formula, source, unit cell
"CuAsSe2 (R3m, film, hexagonal)", measured, "a = 4.05 Å, c = 19.72 Å"
"NiAs (P63/mmc, niccolite)", measured, "a = 3.6 Å, c = 5.01 Å"
"Mn79.5Fe15.6Cu4.9 (Fm-3m, fcc, parent phase coexisting with fct martensite, 298 K)", measured, a = 3.71 Å
"SrTiO3 (Pm-3m, ceramic, cubic perovskite, sintered in air, 298 K)", measured, a = 3.92 Å
HMnO2 (groutite), measured, "a = 4.56 Å, b = 10.7 Å, c = 2.85 Å"
Zn(OH)2 (sweetite), measured, "a = 8.22 Å, c = 14.34 Å"
CaSe (cF8), measured, a = 5.92 Å
"Fe (Fm-3m, γ (fcc), 99.46% iron, 1158 K)", measured, a = 3.65 Å
"Bi (hexagonal axes, 298 K)", measured, "a = 4.55 Å, c = 11.86 Å"
"URhGa (P-62m, Fe2P type, along c)", measured, c = 3.94 Å
"NiSb (P63/mmc, NiAs type, composition may deviate from nominal)", measured, "a = 3.91 Å, c = 5.13 Å"
Co4(OH)8CoO(NO3) (green cobalt hydroxybromide type), measured, a = 3.06 Å
SrS (298 K), measured, a = 6.02 Å
Tl2Ba2CuO6, measured, c = 23.2 Å
Tb3Fe27.2V1.8H5.2 (powder), measured, "a = 10.65 Å, b = 8.56 Å, c = 9.71 Å"
ErCo2B2C (298 K), measured, "a = 3.48 Å, c = 10.59 Å"
"Mg (P63/mmc, hcp, along c)", measured, c = 5.21 Å
(H3O)Fe3(HPO4)2(H2PO4)6(H2O)4, measured, "a = 16.8 Å, b = 9.53 Å, c = 17.61 Å"
"HfC (Fm-3m, NaCl type, 293 K)", measured, a = 4.62 Å
Ca9PbO(PO4)6 (H5_7 type), measured, "a = 9.45 Å, c = 6.89 Å"
CrSBr0.83Cl0.17 (100 K), measured, "a = 4.75 Å, b = 3.49 Å, c = 7.86 Å"
"Pb0.5Sr2CaCu2.5O6.8 (polycrystal, "Pb"-1212, nominal composition, fundamental subcell of modulated structure, high-pressure synthesized)", measured, "a = 3.81 Å, b = 3.83 Å, c = 12.1 Å"
"Ti0.725Rh0.275 (Im-3m, bcc (βTi))", measured, a = 3.16 Å
"Al3(UO2)4(PO4)4(OH)5(H2O)5 (triangulite, triclinic)", measured, "a = 10.39 Å, b = 10.56 Å, c = 10.6 Å"
"Ti2O3 (R-3c, D5_1 type (corundum))", measured, "a = 5.14 Å, c = 13.58 Å"
NaMnIn2(PO4)3 (monoclinic), measured, "a = 12.28 Å, b = 12.95 Å, c = 6.55 Å"
"SiO2 (coesite, B2/b setting, unique axis c, gamma 120.0 deg)", measured, "a = 7.17 Å, b = 7.17 Å, c = 12.38 Å"
"GaSbO4 (P42/mnm, rutile)", measured, "a = 4.6 Å, c = 3.04 Å"
GeAs2 (orthorhombic GeAs2 type), measured, c = 3.72 Å
TiP2O7 (K6_1 type), measured, a = 7.82 Å
Mg(OH)2 (orthorhombic), measured, "a = 3.79 Å, b = 10.16 Å"
"Ca3Cu2O4Cl2 (I4/mmm, powder)", measured, c = 21.35 Å